According to lab measurements, KCl (273 to 373 K) has a linear thermal expansion coefficient of 33 10⁻⁶/K.
According to lab measurements, VSi2 (P6222, C40) has a linear thermal expansion coefficient of 11.2 10⁻⁶/K.
According to lab measurements, Si (12 K) has a linear thermal expansion coefficient of 0.0015 10⁻⁶/K.
In the laboratory, GaN (P63mc, wurtzite, bulk, along a, 700 to 750 K) shows a linear thermal expansion coefficient of 6.2 10⁻⁶/K.
According to lab measurements, Cd (polycrystal, directional average of measured single-crystal data, 293 K) has a linear thermal expansion coefficient of 30.8 10⁻⁶/K.
According to lab measurements, Al2O3 has a linear thermal expansion coefficient of 7.92 10⁻⁶/K.
In the laboratory, NaAlSi3O8 (albite, along a) shows a linear thermal expansion coefficient of 9.6 10⁻⁶/K.
In the laboratory, Tb (along c, 293 K) shows a linear thermal expansion coefficient of 13 10⁻⁶/K.